formula	unit cell (measured)
NpFe2Ge2 (I4/mmm, ThCr2Si2 type)	a = 3.918 Å
MgSr (Pm-3m, CsCl type)	a = 3.9 Å
CaF2 (Fm-3m)	a = 5.451 Å
MgHPO3(H2O)6 (R3, hexagonal setting)	a = 8.828 Å, c = 9.104 Å
Ca(Mn0.5Re0.5)O3 (orthorhombic)	b = 7.82 Å
Na (Im-3m, bcc, equilibrium value at absolute zero)	a = 4.24 Å
Cu2CdSiS4 (orthorhombic)	a = 7.597 Å
U2O5 (α, hexagonal)	a = 3.885 Å, c = 4.082 Å
Ti (Im-3m, β, bcc, high-temperature phase)	a = 3.31 Å
PrNi4B (P6/mmm, 298 K)	c = 6.972 Å
ZrPdSn (F-43m, powder, AgAsMg type)	a = 6.321 Å
Er(OH)3	a = 6.23 Å, c = 3.5 Å
PuBr3(H2O)6 (monoclinic hexahydrate)	a = 10.022 Å, b = 6.798 Å, c = 8.181 Å
(NH4)2SiF6 (Fm-3m, K2PtCl6 type)	a = 8.38 Å
MgSO4(H2O)6 (hexahydrite)	a = 24.442 Å, b = 7.216 Å
FeAl2(PO4)2(OH)2(H2O)6 (vauxite)	a = 9.142 Å